Measured properties

When ZnGa2O4 (Fd-3m, spinel) is measured, the unit cell is a = 8.335 Å.
When EuEr2S4 (CaFe2O4 type) is measured, the unit cell is c = 3.943 Å.
Researchers measured NaI and found that its unit cell is a = 6.5 Å.
Researchers measured Ca2Fe1.33Mn0.67O5 (brownmillerite) and found that its unit cell is a = 5.338 Å, b = 15.154 Å, c = 5.501 Å.
Researchers measured SrTl (cP2) and found that its unit cell is a = 4.03 Å.
Researchers measured MgAl2O4 (Fd-3m, spinel) and found that its unit cell is a = 8.059 Å.
When NaCrS2 (R-3m, NaHF2 type, hexagonal axes) is measured, the unit cell is c = 19.57 Å.
Researchers measured Ni2In3 (P-3m1, δ', D5_13) and found that its unit cell is a = 4.39 Å, c = 5.3 Å.
When P (metallic, orthorhombic A16, 298 K) is measured, the unit cell is a = 3.32 Å, b = 4.39 Å, c = 10.52 Å.
When BaNiY2O5 is measured, the unit cell is a = 3.761 Å, b = 5.763 Å, c = 11.317 Å.
Researchers measured XeF3BiF6 (triclinic cell) and found that its unit cell is a = 5.698 Å, b = 7.811 Å, c = 8.854 Å.
Researchers measured FeV2O4 (Fd-3m, spinel) and found that its unit cell is a = 8.439 Å.
Researchers measured CuMnSb (cubic fluorite-like) and found that its unit cell is a = 6.066 Å.
Researchers measured AmO (Fm-3m, NaCl type, 298 K) and found that its unit cell is a = 5.045 Å.
Researchers measured Cu5FeS4 (high-bornite (cubic), natural specimen, 513 K) and found that its unit cell is a = 5.5 Å.
When Ti0.93W0.07 (Im-3m, bcc) is measured, the unit cell is a = 3.264 Å.
Researchers measured Yb2Ni2Ga (Mo2NiB2 type) and found that its unit cell is a = 5.297 Å, b = 8.403 Å, c = 4.167 Å.
Researchers measured CaSO4(H2O)0.5 (bassanite) and found that its unit cell is a = 12.03 Å, b = 6.93 Å, c = 12.69 Å.
When Ca3B2N4 (α, orthorhombic) is measured, the unit cell is a = 10.242 Å, b = 7.324 Å.
When AgFe2S3 (argentopyrite) is measured, the unit cell is a = 6.64 Å, b = 11.47 Å, c = 6.45 Å.
When TiS2 (C6) is measured, the unit cell is a = 3.397 Å, c = 5.691 Å.
When PbCrBO4 (sillimanite group) is measured, the unit cell is a = 8.139 Å, b = 6.95 Å, c = 5.941 Å.
When BaSi2 (P4332, SrSi2 type) is measured, the unit cell is a = 6.715 Å.
Researchers measured Tl2Ba2CuO6 (orthorhombic) and found that its unit cell is a = 5.468 Å, b = 5.472 Å, c = 23.238 Å.